Values from experiment

- PtS (tetragonal): unit cell (experimental) a = 3.477 Å
- Ca2NaHSi3O9 (pectolite): unit cell (experimental) a = 7.99 Å, b = 7.04 Å, c = 7.02 Å
- RuAsSe (arsenopyrite type, 298 K): unit cell (experimental) c = 6.165 Å
- Rb2AgI3 (K2AgI3 type): unit cell (experimental) a = 20 Å, b = 10.3 Å, c = 4.9 Å
- KCoF3 (E2_1 (perovskite type), listed as cubic): unit cell (experimental) a = 4.08 Å
- Ga (orthorhombic, 293 K): unit cell (experimental) a = 4.52 Å, b = 4.526 Å, c = 7.66 Å
- Y4Al(SiO4)2(OH)2F5 (kuliokite-(Y)): unit cell (experimental) a = 8.606 Å, b = 8.672 Å, c = 4.317 Å
- LiCl (fcc, 298 K): unit cell (experimental) a = 5.14 Å
- Ba(Gd0.5Re0.5)O3 ((NH4)3FeF6 type ordered perovskite): unit cell (experimental) a = 8.431 Å
- AgIn5S8 (Fd-3m, spinel): unit cell (experimental) a = 10.822 Å
- Na0.5Ce0.3Ca0.2Ti0.8Nb0.2O3 (Pm-3m, loparite, cubic perovskite): unit cell (experimental) a = 3.854 Å
- RbCuCl3 (γ, monoclinic, 4.2 K): unit cell (experimental) a = 11.932 Å, b = 6.844 Å, c = 12.244 Å
- BF3(H2O)2 (orthorhombic): unit cell (experimental) a = 7.3 Å, b = 8.74 Å, c = 5.64 Å
- ZrO2 (Fm-3m, fluorite): unit cell (experimental) a = 5.08 Å
- Ti2Co (face-centred cubic): unit cell (experimental) a = 11.283 Å
- Hg(OH)2(HgSO4)2(H2O) (monoclinic): unit cell (experimental) a = 7.152 Å, b = 8.919 Å, c = 14.488 Å
- Cs3MnBr5 (I4/mcm, powder, Cs3CoCl5 type): unit cell (experimental) a = 9.596 Å, c = 15.57 Å
- Bi0.75Sr0.25MnO3 (powder, perovskite): unit cell (experimental) a = 5.499 Å, b = 7.77 Å, c = 5.542 Å
- Tb2O3 (monoclinic): unit cell (experimental) a = 13.92 Å, b = 3.536 Å, c = 8.646 Å
- Cs2LiBi(NO2)6 (J2_1 or related): unit cell (experimental) a = 10.94 Å
- KNp2F9 (orthorhombic): unit cell (experimental) a = 8.63 Å, b = 7.01 Å, c = 11.43 Å
- CsB3O5: unit cell (experimental) a = 6.18 Å, b = 8.48 Å, c = 9.17 Å
- Fe0.0841Zn0.9159 (P63mc, powder, delta): unit cell (experimental) a = 12.795 Å, c = 57.26 Å
- Cd4PAsBr3 (Pa-3): unit cell (experimental) a = 12.521 Å